Measured properties

| compound | piezoelectric coefficient d33 [pC/N], experimental |
|---|---|
| Ba0.9Bi0.05Na0.05TiO3 (ceramic) | 58 |
| (Pb0.855Nd0.11)(Ti0.94Mn0.02In0.04)O3 (ceramic, perovskite, poled, 298 K) | 58 |
| K0.4365Na0.5335Li0.03Nb0.8Ta0.2O3 (ceramic, poled, sintered 1120 C 2 h) | 181 |
| PbNb2O6 (ceramic, poled ceramic) | 85 |
| K0.5Na0.5Ta0.5Nb0.5O3 (poled at 1000 V/mm, 298 K) | 10 |
| BaTiO3 (tetragonal, engineered domains, neutral walls, domain size 15 um, along [111], 298 K) | 274 |
| K0.47Na0.47Li0.05Ag0.01Nb0.95Ta0.05O3 (ceramic, perovskite, 298 K) | 216 |
| Na0.475K0.475Ca0.05Nb0.95Ti0.05O3 (ceramic, perovskite) | 241 |